formula & method & Néel temperature [K] \\
\hline
DyBa2Cu3O6.9 (orthorhombic, rare-earth moment ordering, oxygen content approximate) & experiment & 0.9 \\
MnTe (hexagonal layered magnetic-ion lattice) & experiment & 307 \\
GdIH0.92 (approximate) & experiment & 50 \\
SmBa2Cu3O7 (orthorhombic 1-2-3, rare-earth sublattice ordering) & experiment & 0.61 \\
GdBa2Cu3O7 (Gd sublattice ordering, superconducting sample, oxygen content printed as 6-delta) & experiment & 2.23 \\
DyBa2Cu3O7 (rare-earth sublattice ordering, for Dy) & experiment & 0.95 \\
Mn0.9Ge0.1 & experiment & 460 \\
ErCr0.62Fe0.18Al0.20B3.8 & experiment & 6.5 \\